Ce2Ti2O7 (powder, pseudo-pyrochlore (monoclinic, La2Ti2O7 type)) by measurement -> unit cell a = 13.02 Å, b = 5.52 Å, c = 7.75 Å
Pu (γ, face-centred, 483 K) by measurement -> unit cell a = 3.16 Å, b = 5.77 Å, c = 10.16 Å
YMnO3 (orthorhombic perovskite (high-pressure phase), quenched from high pressure) by measurement -> unit cell a = 5.24 Å
CrO2 (tetragonal) by measurement -> unit cell c = 2.92 Å